formula, source, linear thermal expansion coefficient [10⁻⁶/K]
TiO, experimental, 7.6